Laboratory data

Experiments find that Fe0.929O (Fm-3m, rock-salt) has a unit cell of a = 4.291 Å.
Experiment gives HoFe11Ti (I4/mmm, ThMn12 type) a unit cell of a = 8.506 Å, c = 4.799 Å.
Experiment gives CaO (powder, cubic, phase in biochar gasified at 600 C) a unit cell of a = 4.813 Å.
Experiments find that TiAg has a unit cell of a = 4.104 Å, c = 4.077 Å.
Experiment gives Mn27Si47 (Mn27Si47 type) a unit cell of a = 5.53 Å, c = 117.94 Å.
Experiments find that GeI2 (CdI2 type) has a unit cell of c = 6.803 Å.
Experiments find that CaCl2(H2O)6 has a unit cell of a = 7.86 Å.
Experiments find that K4(UO2)(CO3)3 has a unit cell of a = 10.24 Å, b = 9.198 Å, c = 12.222 Å.